Laboratory data

Eu4B4O11F2 (C2/c, mean in BO4 tetrahedra, for B-O, 293 K) | measured | bond length 1.487 Å
(NH4)2CuCl4(H2O)2 (shorter of two Cu-Cl distances, for Cu-Cl) | measured | bond length 2.33 Å